[measured] Sb2S3 (black): melting point = 823 K
[measured] CO (hexagonal): melting point = 68.13 K
[measured] CdO: melting point = 1773 K
[measured] Al2O3 (99% Al2O3 refractory): melting point = 2289 K
[measured] Cu2O (Cu2O type): melting point = 1503 K
[measured] ZnO (under about 1.06 bar vapour pressure): melting point = 2248 K
[measured] Mn (δ, bcc): melting point = 1517 K
[measured] LiBr: melting point = 822 K